Measured properties

[measured] KH2PO4 (tetragonal (-42m), r41): Pockels coefficient = 8.6 pm/V
[measured] InP (F-43m, at 1500 nm, zincblende, r41, unclamped (constant stress)): Pockels coefficient = -1.63 pm/V
[measured] CdS (r33): Pockels coefficient = -2.7 pm/V
[measured] Ba0.25Sr0.75Nb2O6 (at 633 nm, r33, low frequency, unclamped): Pockels coefficient = 1340 pm/V
[measured] ZnSe (at 633 nm, r41, clamped (high frequency)): Pockels coefficient = 2 pm/V
[measured] KH2PO4 (at 3390 nm, tetragonal (-42m), r63): Pockels coefficient = 9.7 pm/V
[measured] KNbO3 (at 633 nm, orthorhombic perovskite, r33, clamped, 295 K): Pockels coefficient = 35 pm/V
[measured] BaTiO3 (at 546 nm, tetragonal 4mm, r51, clamped): Pockels coefficient = 820 pm/V
[measured] KH2PO4 (linear electro-optic coefficient r): Pockels coefficient = 10.6 pm/V
[measured] LiNbO3 (at 633 nm, r51, unclamped, static field): Pockels coefficient = 32.6 pm/V
[measured] GaAs (at 10600 nm, r41, 298 K): Pockels coefficient = 1.6 pm/V
[measured] LiIO3 (r41, clamped): Pockels coefficient = 1.4 pm/V
[measured] LiNbO3 (at 633 nm, r13, high frequency (radio frequency or higher)): Pockels coefficient = 8.6 pm/V
[measured] LiNbO3 (at 632.8 nm, r113, clamped): Pockels coefficient = 7.7 pm/V
[measured] LiNbO3 (R3c, r22, unclamped, congruent composition): Pockels coefficient = 6.8 pm/V
[measured] RbTiOAsO4 (at 632.8 nm, r33, unclamped, 298 K): Pockels coefficient = 40 pm/V
[measured] ZnS (F-43m, at 3390 nm, zincblende, r41, clamped): Pockels coefficient = 1.4 pm/V
[measured] KNbO3 (r33): Pockels coefficient = 64 pm/V
[measured] Sr0.75Ba0.25Nb2O6 (at 633 nm, tetragonal (4mm), r13, unclamped): Pockels coefficient = 67 pm/V
[measured] LiNbO3 (at 1320 nm, r33, unclamped, congruent, 3 mol% Ti doped): Pockels coefficient = 33.6 pm/V
[measured] GaAs (at 1000 nm, r41): Pockels coefficient = 1.5 pm/V
[measured] LiNbO3 (at 1150 nm, trigonal 3m, r22, unclamped): Pockels coefficient = 5.4 pm/V
[measured] Ba3(B3O6)2 (at 633 nm, β, r113 (r13), unclamped, 293 K): Pockels coefficient = 0.27 pm/V
[measured] InP (F-43m, at 1500 nm, zincblende, r41): Pockels coefficient = 1.68 pm/V